Experimental results

Experiments find that AlAsO4 (hexagonal) has a unit cell of a = 5.04 Å, c = 11.24 Å.

Experiment gives NiS (R3m, millerite type, low-temperature phase) a unit cell of a = 9.59 Å, c = 3.14 Å.

Experiment gives MoPt (δ, MgCd type) a unit cell of b = 4.9 Å, c = 4.48 Å.

Experiments find that CuFe6(PO4)4(OH)8(H2O)4 (chalcosiderite) has a unit cell of a = 7.68 Å, b = 10.2 Å, c = 7.9 Å.

Experiments find that BaYb0.5Nb0.5O3 (perovskite, cubic or pseudocubic cell) has a unit cell of a = 4.19 Å.

Experiments find that AgErS2 (Fm-3m, cubic NaCl type) has a unit cell of a = 5.51 Å.

Experiments find that SmAl12O18N (hexagonal) has a unit cell of c = 22 Å.

Experiments find that LaCl3(H2O)7 (triclinic) has a unit cell of a = 8.28 Å, b = 9.24 Å, c = 8.06 Å.

Experiments find that (NH4)6Mn3B6P9O36(OH)3(H2O)4 (monoclinic) has a unit cell of a = 23.76 Å, b = 14.3 Å, c = 12.32 Å.

Experiments find that Nb3Ge (Pm-3n, Cr3Si type, Nb-rich limit of homogeneity range) has a unit cell of a = 5.18 Å.

Experiments find that PbO2 (P42/mnm, rutile) has a unit cell of a = 4.93 Å, c = 3.37 Å.

Experiment gives CuZn2AlSe4 (F-43m, sphalerite, possibly a solid solution composition) a unit cell of a = 5.62 Å.

Experiments find that Th8Al4H15.4 (I4/mcm, 298 K) has a unit cell of a = 7.64 Å, c = 6.54 Å.

Experiments find that Pb0.5Fe3(SO4)2(OH)6 (plumbojarosite, trigonal) has a unit cell of c = 33.78 Å.

Experiments find that CeYb3S6 (monoclinic, unique axis c (gamma angle given)) has a unit cell of b = 11.2 Å.

Experiment gives Mn2SiO4 (tephroite, olivine type) a unit cell of a = 10.6 Å, b = 6.26 Å, c = 4.9 Å.

Experiments find that FeCl2 (R-3m, CdCl2 type) has a unit cell of a = 3.6 Å.

Experiments find that Y2O3 has a unit cell of a = 10.6 Å.

Experiments find that Na4GeS4 (monoclinic) has a unit cell of a = 19.81 Å, b = 29.25 Å, c = 10.96 Å.

Experiment gives LuNi2Al3 (P6/mmm, HoNi2.6Ga2.4 type) a unit cell of a = 9 Å, c = 4.03 Å.

Experiments find that Ca8.8P6O25.92H1.92 (hydroxyapatite) has a unit cell of a = 9.44 Å, c = 6.87 Å.

Experiment gives K2Ca(SO4)2(H2O) (syngenite) a unit cell of a = 9.77 Å, b = 7.14 Å, c = 6.25 Å.

Experiment gives AgYb (Pm-3m, CsCl type, 298 K) a unit cell of a = 3.68 Å.

Experiments find that LaMg0.5Ge0.5O3 (perovskite, cubic or pseudocubic cell) has a unit cell of a = 3.9 Å.

Experiment gives BaBe(PO4)F (babefphite) a unit cell of a = 6.89 Å, b = 16.81 Å, c = 6.9 Å.

Experiments find that Au3Sm3Sb4 (I-43d, Au3Y3Sb4 type) has a unit cell of a = 9.91 Å.

Experiments find that Y0.2Nd0.2Sm0.2Eu0.2Yb0.2Ba2Cu3O6.85 (powder, orthorhombic) has a unit cell of a = 3.82 Å, b = 3.88 Å, c = 11.68 Å.

Experiment gives Ca4Al6Si6O24(CO3) (meionite) a unit cell of a = 12.2 Å, c = 7.6 Å.

Experiment gives CsBeF3 (orthorhombic) a unit cell of a = 4.84 Å, b = 12.82 Å, c = 6.06 Å.

Experiment gives Re0.76V0.24 (P42/mnm, sigma) a unit cell of a = 9.45 Å, c = 4.88 Å.

Experiments find that SiO2 (low quartz) has a unit cell of a = 4.91 Å, c = 5.4 Å.

Experiment gives LaAlO3 (pseudocubic, pseudocubic cell, 298 K) a unit cell of a = 3.79 Å.